NaF by measurement -> linear thermal expansion coefficient 33 10⁻⁶/K
La2O3 (293 K) by measurement -> linear thermal expansion coefficient 10.8 10⁻⁶/K
Cd (P63/mmc, A3, in the basal plane, 293 to 373 K) by measurement -> linear thermal expansion coefficient 21.4 10⁻⁶/K
U3Si2 (P4/mbm, tetragonal, 293 to 523 K) by measurement -> linear thermal expansion coefficient 15.65 10⁻⁶/K
W (polycrystal, 293 K) by measurement -> linear thermal expansion coefficient 4.266 10⁻⁶/K
Mg2Al4Si4.91Ge0.09O18 (hexagonal cordierite (indialite structure), along c, 298 to 1083 K) by measurement -> linear thermal expansion coefficient -0.4 10⁻⁶/K
La0.8Sr0.2Cr0.5Mn0.5O3 (mean, in air, oxygen-nonstoichiometric, 337 to 708 K) by measurement -> linear thermal expansion coefficient 8.9 10⁻⁶/K
BaZrO3 (perovskite, in air, 298 to 1675 K) by measurement -> linear thermal expansion coefficient 7.5 10⁻⁶/K
Ce (273 to 473 K) by measurement -> linear thermal expansion coefficient 6.4 10⁻⁶/K
Co2Si by measurement -> linear thermal expansion coefficient 9.4 10⁻⁶/K
CeB6 (Pm-3m, CaB6 type) by measurement -> linear thermal expansion coefficient 6.67 10⁻⁶/K
HfScMo2VO12 (orthorhombic, Pbcn setting, along c) by measurement -> linear thermal expansion coefficient -6.69 10⁻⁶/K
Mn3Cu0.5Ge0.5N (antiperovskite, negative expansion range near room temperature) by measurement -> linear thermal expansion coefficient -12 10⁻⁶/K
Al2O3 (ceramic, 99.5% alumina) by measurement -> linear thermal expansion coefficient 6.4 10⁻⁶/K
ScC (cubic) by measurement -> linear thermal expansion coefficient 11.4 10⁻⁶/K
Os (in the basal plane, 723 K) by measurement -> linear thermal expansion coefficient 5.3 10⁻⁶/K
InSe (along c, 300 K) by measurement -> linear thermal expansion coefficient 12.4 10⁻⁶/K
NaCl (223 to 473 K) by measurement -> linear thermal expansion coefficient 44 10⁻⁶/K
Si3N4 (ceramic, hot-pressed, typical supplier value, may contain oxide additives) by measurement -> linear thermal expansion coefficient 3.2 10⁻⁶/K
NaBr by measurement -> linear thermal expansion coefficient 41.8 10⁻⁶/K
Tm (along a, 298 K) by measurement -> linear thermal expansion coefficient 8.8 10⁻⁶/K
ZrScW2PO12 (Pbcn, polycrystal, orthorhombic, mean over axes, from lattice parameters, 303 to 873 K) by measurement -> linear thermal expansion coefficient -1.75 10⁻⁶/K
HgS (cinnabar, along c, 298 K) by measurement -> linear thermal expansion coefficient 21.2 10⁻⁶/K
InN (P63mc, wurtzite, along a) by measurement -> linear thermal expansion coefficient 3.6 10⁻⁶/K
Al2SiO5 (sillimanite, along b, 298 to 1073 K) by measurement -> linear thermal expansion coefficient 6.6 10⁻⁶/K
SiC (ceramic, direct-sintered, 3.15 g/cm3, 293 to 1273 K) by measurement -> linear thermal expansion coefficient 4.4 10⁻⁶/K
Mo (fibre) by measurement -> linear thermal expansion coefficient 4.9 10⁻⁶/K
Al (250 K) by measurement -> linear thermal expansion coefficient 22.1 10⁻⁶/K
HgTe (400 K) by measurement -> linear thermal expansion coefficient 4.8 10⁻⁶/K
Mg0.9Fe0.1SiO3 (perovskite, along b, 100 to 250 K) by measurement -> linear thermal expansion coefficient 5.2 10⁻⁶/K
CaCO3 (calcite, in the basal plane) by measurement -> linear thermal expansion coefficient -5.58 10⁻⁶/K
K (Im-3m, bcc, 293 K) by measurement -> linear thermal expansion coefficient 82.8 10⁻⁶/K